Experiments find that Sn (enthalpy of atomization) has a cohesive energy of 301 kJ/mol.
Experiment gives Pt (Fm-3m, fcc, enthalpy of atomisation at 298 K, 298.15 K) a cohesive energy of 565.3 kJ/mol.
Experiment gives Dy (enthalpy of atomization at room temperature, 298 K) a cohesive energy of 291 kJ/mol.
Experiment gives In (0 K) a cohesive energy of 243.7 kJ/mol.
Experiments find that Ne (solid) has a cohesive energy of 2.1 kJ/mol.
Experiment gives Eu (enthalpy of atomization) a cohesive energy of 178 kJ/mol.
Experiment gives Ag (ccp, heat of atomization at 298 K, 298 K) a cohesive energy of 286 kJ/mol.
Experiment gives Cd (atomization enthalpy of standard state, 298 K) a cohesive energy of 111.8 kJ/mol.
Experiment gives Sn (heat of sublimation) a cohesive energy of 301.3 kJ/mol.
Experiment gives Be (heat of atomization at 25 C, 298 K) a cohesive energy of 326 kJ/mol.
Experiment gives Co (atomisation enthalpy at 298 K, 298.15 K) a cohesive energy of 424.7 kJ/mol.
Experiment gives Tm (standard enthalpy of atomisation) a cohesive energy of 232.2 kJ/mol.
Experiment gives C (enthalpy of atomisation at 298 K, from standard state, 298 K) a cohesive energy of 716.67 kJ/mol.
Experiments find that Tl (enthalpy of atomization at 298 K, 298 K) has a cohesive energy of 186 kJ/mol.
Experiments find that Fe (extrapolated to the melting point) has a cohesive energy of 367 kJ/mol.
Experiment gives C (Fd-3m, diamond, heat of sublimation) a cohesive energy of 713 kJ/mol.
Experiment gives Er (enthalpy of sublimation) a cohesive energy of 317.1 kJ/mol.
Experiments find that CaCO3 (standard enthalpy of atomisation, 298 K) has a cohesive energy of 2849.3 kJ/mol.
Experiment gives Sr (sublimation enthalpy to atoms at 298 K, 298 K) a cohesive energy of 163.6 kJ/mol.
Experiments find that Ba (sublimation enthalpy at 298 K, 298 K) has a cohesive energy of 175 kJ/mol.
Experiments find that Fe (bcc) has a cohesive energy of 413 kJ/mol.
Experiments find that Ru (standard enthalpy of atomization) has a cohesive energy of 650.6 kJ/mol.
Experiment gives Y (enthalpy of atomization from standard state, 298 K) a cohesive energy of 423 kJ/mol.
Experiment gives Y (standard sublimation enthalpy, 298 K) a cohesive energy of 424.7 kJ/mol.
Experiment gives Er (heat of sublimation at 298 K, 298 K) a cohesive energy of 317.1 kJ/mol.
Experiment gives Cu (sublimation enthalpy at 298 K, 298 K) a cohesive energy of 337.4 kJ/mol.
Experiment gives NH4NO3 (solid, 298 K) a cohesive energy of 2929.1 kJ/mol.
Experiments find that Mn (enthalpy of atomisation at 298 K, not 0 K, 298 K) has a cohesive energy of 283.3 kJ/mol.
Experiments find that Be (sublimation enthalpy to atoms at 298 K, 298 K) has a cohesive energy of 324.3 kJ/mol.
Experiments find that Cs (Im-3m, A2) has a cohesive energy of 78 kJ/mol.
Experiment gives Sm (enthalpy of atomisation at 298 K, not 0 K, 298 K) a cohesive energy of 206.7 kJ/mol.
Experiments find that As (enthalpy of atomization at room temperature, 298 K) has a cohesive energy of 303 kJ/mol.